Values from experiment

Measurements on Sr2(BN2)Br (trigonal) yield a unit cell of a = 4.117 Å, c = 26.461 Å.
Measurements on FeTe (P63/mmc, NiAs type) yield a unit cell of a = 3.808 Å, c = 5.662 Å.
By experiment, one obtains for SrFCl (P4/nmm, PbFCl type) a unit cell of c = 6.958 Å.
By experiment, one obtains for PbN2S2(NH3) (monoclinic) a unit cell of a = 5.64 Å.
By experiment, one obtains for Cs2SnBr6 a unit cell of a = 10.8 Å.
By experiment, one obtains for HoRu4B4 (I41/acd, LuRu4B4 type) a unit cell of a = 7.442 Å, c = 14.975 Å.
Measurements on Cu2S (low-temperature orthorhombic, 298 K) yield a unit cell of a = 11.9 Å, b = 27.28 Å, c = 13.41 Å.
By experiment, one obtains for Ta3Ge (I-4, powder, Fe3P type) a unit cell of a = 10.342 Å, c = 5.153 Å.
Measurements on Zn4(PO4)2(OH)2(H2O)3 (spencerite) yield a unit cell of a = 11.191 Å, b = 5.276 Å, c = 10.439 Å.
By experiment, one obtains for CeIrSi3 (I4mm, BaNiSn3 type) a unit cell of a = 4.252 Å, c = 9.715 Å.
By experiment, one obtains for Co3O4 (Fd-3m, spinel) a unit cell of a = 8.084 Å.
By experiment, one obtains for SnSb (Fm-3m, NaCl type) a unit cell of a = 6.13 Å.
By experiment, one obtains for PtSi (MnP type) a unit cell of a = 5.595 Å, b = 5.932 Å, c = 3.603 Å.
By experiment, one obtains for IrY (Pm-3m) a unit cell of a = 3.4 Å.
By experiment, one obtains for BaFe(BP2O8(OH)) (triclinic) a unit cell of a = 5.339 Å, b = 8.018 Å, c = 8.344 Å.
Measurements on AmH2 (fcc) yield a unit cell of a = 5.35 Å.
By experiment, one obtains for N (β, hexagonal) a unit cell of a = 4.039 Å.
Measurements on Sr2FeO3F (I4/mmm, K2NiF4 type) yield a unit cell of a = 3.84 Å.
Measurements on SnI4(S8)2 (orthorhombic) yield a unit cell of a = 20.83 Å.
By experiment, one obtains for Bi2MoO6 (γ, koechlinite) a unit cell of b = 16.16 Å.
Measurements on Tl2Ba2CaCu2O8 (polycrystal, Tl-2212, in multiphase sample, annealed 800 C in air) yield a unit cell of a = 3.868 Å, c = 29.35 Å.
By experiment, one obtains for MoSi2 (tetragonal) a unit cell of a = 3.2 Å, c = 7.86 Å.
By experiment, one obtains for Sr2DyMoO6 (double perovskite) a unit cell of a = 5.801 Å, b = 5.837 Å, c = 8.217 Å.
Measurements on Li9Al3(P2O7)3(PO4)2 (trigonal) yield a unit cell of a = 9.553 Å, c = 13.492 Å.
By experiment, one obtains for SrCO3 (strontianite) a unit cell of a = 5.09 Å, b = 8.358 Å, c = 5.997 Å.
By experiment, one obtains for InN (P63mc, film, wurtzite, c-axis oriented on sapphire) a unit cell of a = 3.54 Å, c = 5.705 Å.
Measurements on Sm (α, 298 K) yield a unit cell of a = 3.629 Å, c = 26.207 Å.
By experiment, one obtains for AgCd (Pm-3m, β', CsCl type, 298 K) a unit cell of a = 3.33 Å.
Measurements on MoB2 (P6/mmm, AlB2 type, high-temperature form) yield a unit cell of a = 3.05 Å, c = 3.113 Å.
By experiment, one obtains for InP (F-43m, zincblende, 80 K) a unit cell of a = 5.866 Å.
Measurements on Ru (P63/mmc, hcp) yield a unit cell of a = 2.699 Å, c = 4.274 Å.
By experiment, one obtains for Er (hexagonal) a unit cell of a = 3.56 Å.